Reported measurements

## Er (polycrystal, provisional recommended value, 1000 K)
Experimental results
linear thermal expansion coefficient: 15.7 10⁻⁶/K

## CaAl2Si2O8 (polycrystal, anorthite, 373 to 473 K)
Experimental results
linear thermal expansion coefficient: 4.5 10⁻⁶/K

## Si3N4 (hexagonal)
Experimental results
linear thermal expansion coefficient: 3.28 10⁻⁶/K

## InP (cubic, 300 K)
Experimental results
linear thermal expansion coefficient: 4.75 10⁻⁶/K

## Cr3C2 (orthorhombic)
Experimental results
linear thermal expansion coefficient: 9.9 10⁻⁶/K

## YBa2Cu3O7 (powder, along b, 298 to 723 K)
Experimental results
linear thermal expansion coefficient: 11.8 10⁻⁶/K

## ZrSi2 (approximate, read from graph, 473 to 1273 K)
Experimental results
linear thermal expansion coefficient: 8.3 10⁻⁶/K

## ZrScMo2VO12 (Pbcn, ceramic, orthorhombic, 150 to 675 K)
Experimental results
linear thermal expansion coefficient: -3.25 10⁻⁶/K

## CaMg0.5AlSi1.5O6 (clinopyroxene, along b, 298 to 973 K)
Experimental results
linear thermal expansion coefficient: 13.4 10⁻⁶/K

## Mn (cubic, 293 to 313 K)
Experimental results
linear thermal expansion coefficient: 22 10⁻⁶/K

## Nd (P63/mmc, α, double close-packed hexagonal, along a, 297 K)
Experimental results
linear thermal expansion coefficient: 7.6 10⁻⁶/K

## BeO (ceramic, mean up to 200 C)
Experimental results
linear thermal expansion coefficient: 7 10⁻⁶/K